- Cr(NH3)6(ClO4)3 (Fm-3m, (NH4)3AlF6 type): unit cell (lab-measured) a = 11.55 Å
- Li2Te (Fm-3m, antifluorite): unit cell (lab-measured) a = 6.517 Å
- Pb3SO6 (γ, orthorhombic, 973 K): unit cell (lab-measured) c = 6.099 Å
- SrMoO4 (I41/a, scheelite): unit cell (lab-measured) a = 5.36 Å, c = 11.94 Å
- Tc (hcp): unit cell (lab-measured) a = 2.735 Å, c = 4.388 Å
- Fe0.75Pt0.25: unit cell (lab-measured) a = 3.73 Å
- BN (P63/mmc, hexagonal (h-BN)): unit cell (lab-measured) a = 2.5 Å, c = 6.66 Å
- Na0.5CoO2 (298 K): unit cell (lab-measured) a = 4.876 Å, b = 5.631 Å, c = 11.13 Å
- CrB2 (hexagonal): unit cell (lab-measured) a = 2.97 Å, c = 3.07 Å
- BaI2(H2O)6 (J1_3 type): unit cell (lab-measured) a = 8.92 Å, c = 4.61 Å
- Ga3Tb (Pm-3m, β, Cu3Au type): unit cell (lab-measured) a = 4.285 Å
- TbTl3 (Pm-3m, ordered Cu3Au type): unit cell (lab-measured) a = 4.679 Å